| compound | thermal conductivity [W/(cm K)], lab-measured |
|---|---|
| InAs (sample resistivity 0.0003 ohm cm) | 0.32 |
| Be (298 K) | 1.6 |
| Tl (P63/mmc, hcp, 298 K) | 0.46 |
| Cr (at least 99.9% pure, 1400 K) | 0.61 |
| C (diamond, 298 K) | 22 |
| Zn (P63/mmc, polycrystal, hcp, 295 K) | 1.2 |
| Cr (purity at least 99.9%, 1400 K) | 0.61 |
| Sc (hexagonal close packed, 298 K) | 0.16 |
| TiO2 (polycrystal, recommended value, 99.5% pure, 98% dense, 1400 K) | 0.032 |
| Al2SiO4F2 (topaz, natural Brazil topaz, some OH may replace F, along b, 314.2 K) | 0.18 |
| Sn (high-purity specimen, 500 K) | 0.6 |
| AlSb | 0.52 |
| InSb (F-43m, zincblende, 298 K) | 0.18 |
| Ga0.5In0.5Sb (polycrystal, 300 K) | 0.053 |
| ThO2 (ceramic, sintered, density 9.525 g/cm3, not porosity-corrected, 303 K) | 0.13 |
| NaCl (rock salt, 373.2 K) | 0.049 |
| Cu (1000 K) | 3.6 |
| Bi2Te3 (doped, electrical conductivity 1000 S/cm, 298 K) | 0.02 |
| LaCrO3 (perovskite) | 0.04 |
| ZnSO4(H2O)7 (doped with 1.0 wt% FeSO4.7H2O, first cooling run, 7.05 K) | 0.25 |
| Mo (purity at least 99.9%, 2600 K) | 0.82 |
| CsBr (269.4 K) | 0.0092 |
| BeO (high purity, 300 K) | 3.7 |
| CaCO3 (in the basal plane, 273 K) | 0.046 |
| U (76 K) | 0.23 |
| UO2.21 (ceramic, corrected to theoretical density; steam-sintered, cooled in steam, 333 K) | 0.017 |
| Sb (solid at its freezing point, 904 K) | 0.17 |
| Fe (1600 K) | 0.33 |
| CaSnO3 (ceramic, sample density 5.08 g/cm3, water absorption 0.57%, 373.5 K) | 0.033 |
| Ti (900 K) | 0.2 |
| Sc (P63/mmc, hcp, 300 K) | 0.16 |
| Si (high-purity specimen, 300 K) | 1.5 |